composition	Young's modulus (measured) [GPa]
Ti0.34Al0.66N (film, PVD coating on cemented carbide, as-deposited, coating-only value)	570
Cu (polycrystal, commercial purity, as-supplied)	131
Mg (polycrystal, extruded)	46.195
Si3N4 (ceramic, representative value for bearing-grade ceramic)	300
C (polycrystal, diamond, free-standing MPACVD film, 770-775 um thick)	860
Co (polycrystal, 99.6% purity, 473 K)	196.13
Al2O3 (ceramic, 99.5% Al2O3 ceramic)	390
Nb (polycrystal, compact niobium, 870 K)	104
Gd	57.3
Pt (polycrystal, annealed at 700 °C, 293 K)	169
WSi2 (I4/mmm, MoSi2-type, C11b)	430
C (Fd-3m, (111) face, diamond, for the (111) plane)	1164
Cu (oxygen-free, UNS C10100)	115
C (monolayer, graphene, suspended membrane, effective thickness 0.335 nm, in the basal plane)	1000
Au (373 K)	75.8
Al2O3 (ceramic, sintered, density 3.94 g/cm3)	350
Ca5(PO4)3F (fluorapatite, mineral)	120
ZrSiO4 (ceramic, 1273 K)	165
SiC (film, RF sputtered, 400 nm thick on Si)	255
GaAs (computed from single-crystal stiffnesses, along [011])	121.3
Cu (polycrystal, cold-rolled textured sheet, along 45 deg to rolling direction)	106.3
Al2O3 (ceramic, 99.8% alumina, commercial)	385
InP (F-43m, (100) face, zincblende, 298 K)	101.8
Ho (hexagonal)	64.8
Nb (wire)	103
SiC (ceramic, mixed 4H/6H, powder with 0.98 wt% O, 3.12 g/cm3)	434
Mg (P63/mmc, hcp, 99.98% purity, 293 K)	44
NaCl (Fm-3m, rock salt, along [110])	33.2
Th (fcc)	73.1
CaO (ceramic)	200
Cu (polycrystal, oxygen-free copper, annealed)	111.7
Si (film, polycrystalline film, 3.5 um thick, MUMPs process)	157